Laboratory data

Fe0.5Mn0.5 (polycrystal, annealed) by measurement -> Néel temperature 217 °C
Cr0.944Fe0.051Mn0.005 (Cr-Fe5.5Mn0.5 taken as wt%) by measurement -> Néel temperature 50 °C
CoSiO3 by measurement -> Néel temperature -223 °C
MnTe by measurement -> Néel temperature 33.54 °C
BiFeO3 (powder) by measurement -> Néel temperature 342 °C
Mn0.90Pt1.10 (P4/mmm, CuAuI type) by measurement -> Néel temperature 630 °C
Cr (99.8% Cr) by measurement -> Néel temperature 40 °C
BiFeO3 (approximate; canted, weak ferromagnetism) by measurement -> Néel temperature 370 °C
Fe2O3 (α, haematite, canted weak ferromagnet, listed as Curie point) by measurement -> Néel temperature 675 °C
Ni2MnAl by measurement -> Néel temperature 80 °C
FeOOH (goethite, approximate, lowered by impurities) by measurement -> Néel temperature 120 °C
Fe2O3 (R-3c, hematite (alpha, corundum structure), spin-canted, weak ferromagnetism; printed as Curie temperature) by measurement -> Néel temperature 675 °C
Fe2O3 (α, corundum, upper limit of weak parasitic ferromagnetism) by measurement -> Néel temperature 675 °C
FeS (troilite, approximate; above the alpha structural transition near 150 °C) by measurement -> Néel temperature 330 °C
Cr0.94Fe0.055Mn0.005 (cubic, approximate) by measurement -> Néel temperature 45 °C
FeF2 by measurement -> Néel temperature -194.84 °C
BiFeO3 (R3c, perovskite, R3c) by measurement -> Néel temperature 402 °C
FeOOH (goethite, approximate) by measurement -> Néel temperature 120 °C
FeOOH (goethite, α, orthorhombic) by measurement -> Néel temperature 120 °C
Fe9S10 (pyrrhotite, hexagonal) by measurement -> Néel temperature 290 °C
Sr4Fe6O13 by measurement -> Néel temperature 145 °C